| Compound | Energy gap (eV) |
|---|---|
| Ga2O3 (β) | 4.85 |
| GaTe | 1.66 |
| ZnGa6Pb5S15 | 2.32 |
| Ba4Ga4SnSe12 | 2.16 |